Q: What activation energy of ionic conduction has been measured for Li3OCl (film, pulsed laser deposited film, for Li)?
A: 0.36 eV.

Q: What activation energy of ionic conduction has been measured for LiNbO3 (near-stoichiometric, 49.5 mol% Li2O, vapor transport equilibrated, low hydrogen content, for Li)?
A: 1.4 eV.